According to lab measurements, Ni has a saturation magnetostriction of -40 10⁻⁶.
According to lab measurements, Ni (polycrystal, semi-hard, annealed at 600 C in H2, purity above 98%) has a saturation magnetostriction of -35 10⁻⁶.
According to lab measurements, Fe87Al13 has a saturation magnetostriction of 30 10⁻⁶.
In the laboratory, NiFe2O4 (polycrystal, non-oriented polycrystal, 298 K) shows a saturation magnetostriction of -26 10⁻⁶.
According to lab measurements, Fe78.1Al21.9 (along [111]) has a saturation magnetostriction of 25 10⁻⁶.
In the laboratory, Ho3Fe5O12 (Ia-3d, garnet, along [111], 196 K) shows a saturation magnetostriction of -7.4 10⁻⁶.
In the laboratory, Fe0.832Al0.168 (polycrystal, untextured, slowly cooled from 750 C, 298 K) shows a saturation magnetostriction of 18.3 10⁻⁶.
In the laboratory, Ni (cubic, along [100]) shows a saturation magnetostriction of -46 10⁻⁶.
According to lab measurements, Fe0.81Ga0.19 (polycrystal, A2, directionally grown rod, 240 mm/h, along rod axis, weak <001> texture, 46.3 MPa compressive prestress) has a saturation magnetostriction of 108 10⁻⁶.
According to lab measurements, Ni93.2Co0.5Mn6.0 (polycrystal, slowly cooled, ordered, 90 K) has a saturation magnetostriction of -24.5 10⁻⁶.
In the laboratory, Ni (fcc, 298 K) shows a saturation magnetostriction of -34 10⁻⁶.
According to lab measurements, Ni (along [111], 298 K) has a saturation magnetostriction of -20 10⁻⁶.